Laboratory data

[experimental] VN (Fm-3m, B1): Vickers hardness = 1500 kgf/mm²
[experimental] MgZn (293 K): Vickers hardness = 246 kgf/mm²
[experimental] VN (Fm-3m, NaCl type, microhardness): Vickers hardness = 1310 kgf/mm²
[experimental] CaSO4(H2O)2 (gypsum): Vickers hardness = 36 kgf/mm²
[experimental] Ta: Vickers hardness = 80 kgf/mm²
[experimental] Mo: Vickers hardness = 210 kgf/mm²
[experimental] TiN (HV 0.05, 50 gf load): Vickers hardness = 2100 kgf/mm²
[experimental] Si3N4 (ceramic): Vickers hardness = 2500 kgf/mm²
[experimental] CaCO3 (R-3c, calcite): Vickers hardness = 109 kgf/mm²
[experimental] Mg85Y10Cu5 (amorphous): Vickers hardness = 205 kgf/mm²
[experimental] Fe (873 K): Vickers hardness = 27 kgf/mm²
[experimental] TiO2 (P42/mnm, ceramic, rutile, fully dense sintered, HV 0.5 load): Vickers hardness = 880 kgf/mm²